YBa2Cu4O8 (124 phase, approximate) by measurement -> superconducting temperature 80 K
Mo6Se7.85S0.15 (polycrystal) by measurement -> superconducting temperature 5.8 K
LaRu4As12 (filled skutterudite) by measurement -> superconducting temperature 10 K
MoN (hexagonal, onset, approximate) by measurement -> superconducting temperature 14 K
Tl2Ba2Ca2Cu3O10 (Tl-2223, highest reported) by measurement -> superconducting temperature 127 K
Bi (film, highest value, enhanced by optimised thin-film deposition) by measurement -> superconducting temperature 6.2 K
Tl(Sr0.5La0.5)2CuO5 (1201, nominal oxygen content, actual value not determined) by measurement -> superconducting temperature 40 K
YBa2Cu4O8 (Y-124) by measurement -> superconducting temperature 81 K
Ti0.84Mo0.16 by measurement -> superconducting temperature 4.2 K
Bi2Sr2CaCu2O8 (nominal composition) by measurement -> superconducting temperature 80 K
Ba0.1La1.9CuO4 (Ba content approximate, about 0.1) by measurement -> superconducting temperature 35 K
YBa2Cu3O6.7 (ortho-II, transition width 10 K) by measurement -> superconducting temperature 57 K
YBa2Cu3O6.5 (approximate, end of 60 K plateau) by measurement -> superconducting temperature 60 K
Ta0.335Nb0.335Hf0.11Zr0.11Ti0.11 (Im-3m, bcc, at 1 atm) by measurement -> superconducting temperature 7.7 K
NbSn2 (orthorhombic) by measurement -> superconducting temperature 2.6 K
Tl1.604Ba2CuO6 (I4/mmm, tetragonal Tl-2201, oxygen content 6+delta; quenched from 840 C) by measurement -> superconducting temperature 70 K
MgCNi3 (perovskite, approximate value) by measurement -> superconducting temperature 8 K
YBa2Cu3O7 (film, melt-processed thick film on YSZ, optimized precursor powder) by measurement -> superconducting temperature 92 K
Cr0.7Ir0.3 (hexagonal, c.p.) by measurement -> superconducting temperature 0.76 K
Ti0.875Ir0.125 (bcc, homogenized at 1400 C) by measurement -> superconducting temperature 3 K
C8K (stage 1; varies between samples) by measurement -> superconducting temperature 0.13 K
Bi3Fe (monoclinic) by measurement -> superconducting temperature 1 K
NbN (powder, cubic) by measurement -> superconducting temperature 14 K
Sn (zero field) by measurement -> superconducting temperature 3.7 K
(BiSe)1.10NbSe2 (misfit layered) by measurement -> superconducting temperature 2.7 K
NbAl3 by measurement -> superconducting temperature 0.64 K
Ti (film, highest value, enhanced by optimised thin-film deposition) by measurement -> superconducting temperature 1.3 K
Ho0.7Lu0.3Rh4B4 by measurement -> superconducting temperature 7.7 K
Er0.4Ho0.6Rh4B4 by measurement -> superconducting temperature 6.7 K
CHf0.5Mo0.5 by measurement -> superconducting temperature 3.4 K
HgBa2Ca2Cu3O8 (Hg-1223, underdoped) by measurement -> superconducting temperature 120 K
Nb3Os (Pm-3n, A15) by measurement -> superconducting temperature 1 K